Cr0.6Fe0.4Sb2 by measurement -> Néel temperature 60 K
Ta2Mn4O9 (powder) by measurement -> Néel temperature 103 K
U(Ni0.75Cu0.25)2Ge2 (I4/mmm, ThCr2Si2 type) by measurement -> Néel temperature 135 K
RbFe3(SO4)2(OH)6 (jarosite) by measurement -> Néel temperature 64 K
Cr by measurement -> Néel temperature 312 K
UN0.99C0.01 by measurement -> Néel temperature 41 K
CsMnCl3(H2O)2 (Pcca) by measurement -> Néel temperature 4.9 K
EuFe2As2 (Fe sublattice, spin density wave) by measurement -> Néel temperature 200 K
Lu0.5Er0.5 by measurement -> Néel temperature 49 K
KMnF4(H2O) (canted, weak ferromagnetism) by measurement -> Néel temperature 8.3 K
FeF2 by measurement -> Néel temperature 77 K
Sr2FeWO6 (double perovskite) by measurement -> Néel temperature 37 K
ScMn6Ge6 by measurement -> Néel temperature 516 K
Pt0.695Fe0.305 (approximate, k = [1/2 0 0] structure) by measurement -> Néel temperature 125 K
CeNiGe3 by measurement -> Néel temperature 5.5 K
TbAg2In (Fm-3m, L2_1 (Heusler)) by measurement -> Néel temperature 8.8 K
Fe1.068Te (Fe sublattice ordering) by measurement -> Néel temperature 67 K
Li0.07Mn0.93Se (Fm-3m, NaCl type) by measurement -> Néel temperature 73 K
GdCrO3 by measurement -> Néel temperature 170 K
HoRh2Si2 (I4/mmm, ThCr2Si2 type, c-axis moment component orders; further transitions at lower temperature) by measurement -> Néel temperature 30 K
YBa2Cu2.52Fe0.48O6.4 (upper transition, k=[1/2,1/2,0]; reorders at lower T) by measurement -> Néel temperature 410 K
CeSb (zero applied field) by measurement -> Néel temperature 16 K
U2N2S (hexagonal) by measurement -> Néel temperature 242 K
CuFeS2 (I-42d, chalcopyrite) by measurement -> Néel temperature 825 K